Measured properties

compound & method & isomer shift [mm/s] \\
\hline
Sr2Sn2(NO3)F7(H2O)2 (against alpha-Sn, for Sn, 80 K) & experiment & 1.35 \\
SnTe (against beta-TeO3 source, for Te) & experiment & 1.2 \\
KSnCl3(H2O) (relative to BaSnO3 source at room temperature, for Sn, 80 K) & experiment & 3.73 \\
K3RuCl6 (relative to Ru metal, for Ru, 4.2 K) & experiment & -0.35 \\
FeF2 (relative to Fe metal, for Fe, 298 K) & experiment & 1.36 \\